Laboratory data

According to lab measurements, KSn2Li3Si12O30 (P6/mcc, at 589 nm, brannockite, in the basal plane) has a refractive index of 1.567.

In the laboratory, Ge (infrared transmission region) shows a refractive index of 4.1.

According to lab measurements, SiO (amorphous, film, at 387.5 nm) has a refractive index of 2.144.

In the laboratory, MgF2 (at 2000 nm) shows a refractive index of 1.36.

In the laboratory, AlCl3(H2O)6 (at 589 nm, trigonal, in the basal plane) shows a refractive index of 1.56.

According to lab measurements, Cu(UO2)2(SO4)2(OH)2(H2O)8 (at 589 nm, johannite, least principal value) has a refractive index of 1.572.

In the laboratory, FeSO4(H2O)7 (at 589 nm, melanterite, least principal value, 298 K) shows a refractive index of 1.471.

In the laboratory, Cu(IO3)2 (at 589 nm, γ, middle principal value) shows a refractive index of 1.96.

According to lab measurements, Sb2O4 (at 589 nm, cervantite, middle principal value) has a refractive index of 2.04.

In the laboratory, NaAlSi3O8 (at 589 nm, low albite, least principal value) shows a refractive index of 1.527.

According to lab measurements, MgPu(NO3)6(H2O)8 (at 589 nm, middle principal value) has a refractive index of 1.553.

In the laboratory, KAlSi3O8 (at 589 nm, orthoclase, middle principal value) shows a refractive index of 1.5202.